Reported measurements

| formula | activation energy of diffusion [kJ/mol], measured |
|---|---|
| Zr (P63/mmc, hcp, for O) | 184.1 |